Measured properties

Sb2S3 (at 589.3 nm, stibnite, higher of two directional values) by measurement -> refractive index 5.17
SnI4 (at 671 nm) by measurement -> refractive index 2.063
Ca4B10O19(H2O)7 (at 589 nm, priceite, natural, Furnace Creek, greatest principal value) by measurement -> refractive index 1.593
PbSO4 (at 589 nm, orthorhombic, middle principal value) by measurement -> refractive index 1.8834
ZnO (P63mc, at 589 nm, zincite, natural mineral, often Mn-bearing, along c) by measurement -> refractive index 2.029
PbMoO4 (at 546.07 nm, along c, 292.65 K) by measurement -> refractive index 2.2962
Zn2AsO4OH (at 589 nm, greatest principal value) by measurement -> refractive index 1.761
SiC (at 589 nm, α, greatest principal value) by measurement -> refractive index 2.69
Ca5(SiO4)2(CO3) (at 589 nm, spurrite, average for natural mineral, middle principal value) by measurement -> refractive index 1.674
BaF2(HF)3 (at 589 nm, least principal value) by measurement -> refractive index 1.334
Fe3(PO4)2(H2O)8 (C2/m, at 589 nm, vivianite, least principal value) by measurement -> refractive index 1.5816
SiO2 (at 589 nm, tridymite, greatest principal value, 298 K) by measurement -> refractive index 1.473
CdF2 (at 1064 nm) by measurement -> refractive index 1.57
KH2PO4 (at 300 nm, tetragonal, along c, 298 K) by measurement -> refractive index 1.4977
SiO2 (amorphous, at 589 nm, lechatelierite, mean refractive index) by measurement -> refractive index 1.46
Na2SiO3 (at 589 nm, anisotropic crystal) by measurement -> refractive index 1.52
As2S3 (amorphous, at 653.857 nm, 298 K) by measurement -> refractive index 2.5976
MnHAsO4(H2O) (at 589 nm, krautite, least principal value) by measurement -> refractive index 1.62
Al2SiO4F2 (at 589 nm, topaz, colourless gem, least principal value) by measurement -> refractive index 1.61
Fe2O3 (R-3c, at 589 nm, hematite, greatest principal value) by measurement -> refractive index 3.19
K2CrO4 (at 589 nm, tarapacaite, middle principal value) by measurement -> refractive index 1.722
GeTe (polycrystal, zero-frequency limit, electronic part only, 298 K) by measurement -> refractive index 6
Si (crystalline, long-wavelength, 2-5 um) by measurement -> refractive index 3.41
TiO2 (P42/mnm, film, at 550 nm, rutile, nanocrystalline film, cathodic arc deposited, 298 K) by measurement -> refractive index 2.63
KNbO3 (at 633 nm, least principal value, 298 K) by measurement -> refractive index 2.168
BaF2 (Fm-3m, at 404.656 nm, fluorite) by measurement -> refractive index 1.4844
Na0.02Ca0.98Al1.98Si2.02O8 (at 589 nm, plagioclase, natural, unheated, least principal value) by measurement -> refractive index 1.5754
Ca(UO2)2(VO4)2(H2O)9 (at 589 nm, tyuyamunite, least principal value) by measurement -> refractive index 1.67
PbBr2 (white light) by measurement -> refractive index 2.53
NaCl (at 193 nm, 298 K) by measurement -> refractive index 1.8
CdS (P63mc, at 10600 nm, wurtzite, along c) by measurement -> refractive index 2.239
CaSO4 (at 589 nm, anhydrite, greatest principal value) by measurement -> refractive index 1.614